Reported measurements

ZrO2 (polycrystal, anisotropic mean, 273 K) | measured | linear thermal expansion coefficient 10 10⁻⁶/K
Ni2SiO4 (liebenbergite (olivine), Pbnm setting, along a, 298 to 1173 K) | measured | linear thermal expansion coefficient 11.9 10⁻⁶/K